According to lab measurements, GaAs (self-diffusion, As overpressure about 1 atm, for Ga) has an activation energy of diffusion of 4.2 eV.

In the laboratory, TaH0.75 (β, below -30 C, for H) shows an activation energy of diffusion of 0.11 eV.

According to lab measurements, NaCl (high impurity concentration limit, for Sr, 773 to 1003 K) has an activation energy of diffusion of 1.2 eV.

According to lab measurements, InP (for Au, 873 to 1173 K) has an activation energy of diffusion of 0.73 eV.

In the laboratory, Ag (impurity diffusion, for Au) shows an activation energy of diffusion of 2 eV.

According to lab measurements, Nb (bcc, for Nb) has an activation energy of diffusion of 4.2 eV.

According to lab measurements, Ag (substitutional impurity, for Cu) has an activation energy of diffusion of 2 eV.

According to lab measurements, Si (for Ga) has an activation energy of diffusion of 3.2 eV.

According to lab measurements, Ge (for In, 973 to 1128 K) has an activation energy of diffusion of 3 eV.

In the laboratory, Fe (about 0.015 wt% C, for C, 238 to 373 K) shows an activation energy of diffusion of 0.86 eV.

In the laboratory, AgBr (for Br, 605 to 643 K) shows an activation energy of diffusion of 1.9 eV.

In the laboratory, Si (interstitial, for Li) shows an activation energy of diffusion of 0.7 eV.

According to lab measurements, LiF (for Na) has an activation energy of diffusion of 1.7 eV.

In the laboratory, Si (substitutional, for Ni, 723 to 1073 K) shows an activation energy of diffusion of 1.9 eV.

In the laboratory, Mg2SiO4 (olivine, for Co, 1423 to 1673 K) shows an activation energy of diffusion of 3.2 eV.

In the laboratory, Sn (tetragonal, self-diffusion, for Sn, along c) shows an activation energy of diffusion of 1.1 eV.